| Crystal | Eg (eV) |
|---|---|
| neptunium (Np) | 0 |
| strontium indate | 3.6 |